Values from experiment

SnO2 (at 589 nm, cassiterite) was studied experimentally, and its refractive index equals 2.

As measured, NaI (at 589 nm, 298 K) is found to have a refractive index of 1.8.

As measured, CaAl2O4 (P21/c, at 589 nm, monoclinic, stuffed tridymite structure, greatest principal value) is found to have a refractive index of 1.7.

Ca3Ti2O7 (at 589 nm, annealed at 1200 C, greatest principal value) was studied experimentally, and its refractive index equals 2.2.

Rh (Fm-3m, at 579 nm, fcc) was studied experimentally, and its refractive index equals 1.5.

As measured, Al2O3 (at 589 nm, hexagonal, in the basal plane) is found to have a refractive index of 1.8.

Na3CaSO4Si3Al3O12 (at 589 nm, hauynite) was studied experimentally, and its refractive index equals 1.5.

CaF2 (Fm-3m, at 193 nm, fluorite) was studied experimentally, and its refractive index equals 1.5.

KCa4FSi8O20(H2O)8 (at 589 nm, apophyllite, sample isotropic in Na light, in the basal plane) was studied experimentally, and its refractive index equals 1.5.

Tb3Ga5O12 (at 589 nm) was studied experimentally, and its refractive index equals 2.

As measured, CaTiOSiO4 (at 589 nm, titanite, greatest principal value) is found to have a refractive index of 2.1.

Al2O3 (at 589 nm, corundum (sapphire), pale red gem) was studied experimentally, and its refractive index equals 1.8.